Reported measurements

Mn3N2 (η, tetragonal defect rock salt variant, antiferromagnetic along [001], ferromagnetic within (001)) | experimental | magnetic order antiferromagnetic
UO2 (Fm-3m, canted, weak ferromagnetic moment) | experimental | magnetic order antiferromagnetic
Ga0.92Mn0.08As (ZnSe type) | experimental | magnetic order ferromagnetic
UIn3 (4.2 K) | experimental | magnetic order antiferromagnetic
YbCrO3 (orthorhombic perovskite) | experimental | magnetic order antiferromagnetic
BaNi2(VO4)2 (R-3, collinear, moments in ab plane) | experimental | magnetic order antiferromagnetic
CoO (Fm-3m, rock salt) | experimental | magnetic order antiferromagnetic
CeAl3 (single crystals only, polycrystals long considered non-magnetic) | experimental | magnetic order antiferromagnetic
Ga0.955Mn0.045As (film) | experimental | magnetic order ferromagnetic
UO2 (transverse triple-q, non-collinear) | experimental | magnetic order antiferromagnetic
Cr2BeO4 (spiral or helical, 4.2 K) | experimental | magnetic order antiferromagnetic
NaNiO2 (C2/m, monoclinic, distorted α-NaFeO2 type, ferromagnetic layers, antiparallel between layers) | experimental | magnetic order antiferromagnetic
ErNi2B2C | experimental | magnetic order antiferromagnetic
FeNiGe | experimental | magnetic order ferromagnetic
PuC | experimental | magnetic order antiferromagnetic
MnPt (collinear) | experimental | magnetic order antiferromagnetic